Values from experiment

Q: What activation energy of diffusion has been measured for Al2O3 (for O)?
A: 637 kJ/mol.

Task: give the experimental result for Zn (for Ni, along c, 564 to 664 K).
Answer: activation energy of diffusion 136.6 kJ/mol

Task: give the experimental result for Fe0.6Ni0.4 (polycrystal, chemical interdiffusion coefficient, for Ni, 1193 to 1573 K).
Answer: activation energy of diffusion 245.3 kJ/mol

Task: give the experimental result for CaMg(CO3)2 (R-3, dolomite, in CO2 at 12-93.5 MPa, for O, 918 to 1058 K).
Answer: activation energy of diffusion 485.96 kJ/mol

Task: give the experimental result for Ge (for Fe, 1048 to 1203 K).
Answer: activation energy of diffusion 105 kJ/mol

Q: What activation energy of diffusion has been measured for Fe (α, paramagnetic state, magnetic term alpha=0.079, for Ti, 948 to 1173 K)?
A: 293 kJ/mol.

Task: give the experimental result for Zn (for Hg, along c, 533 to 686 K).
Answer: activation energy of diffusion 82.4 kJ/mol

Q: What activation energy of diffusion has been measured for K0.94Na0.06AlSi3O8 (orthoclase, for Rb)?
A: 339 kJ/mol.

Task: give the experimental result for Zr0.9946Sn0.0054 (for Zr, 1273 to 1523 K).
Answer: activation energy of diffusion 151 kJ/mol

Q: What activation energy of diffusion has been measured for Al (for Al, 673 to 883 K)?
A: 144.4 kJ/mol.

Q: What activation energy of diffusion has been measured for W0.9615Re0.0385 (for C, 1773 to 2073 K)?
A: 154.9 kJ/mol.

Q: What activation energy of diffusion has been measured for Ag (low-temperature term of two-exponential fit, for Ag, 594 to 1228 K)?
A: 170 kJ/mol.

Task: give the experimental result for Ag0.983Sn0.017 (for Sn, 893 to 1073 K).
Answer: activation energy of diffusion 156.8 kJ/mol

Task: give the experimental result for Fe (dilute, below 1800 K, for N).
Answer: activation energy of diffusion 78 kJ/mol

Task: give the experimental result for Ba2YCu3O6.9 (orthorhombic, chemical diffusion, approximate, same for x = 0.1-0.7 in O(7-x), for O).
Answer: activation energy of diffusion 115 kJ/mol

Q: What activation energy of diffusion has been measured for Pb (for Ag, 436 to 571 K)?
A: 60.79 kJ/mol.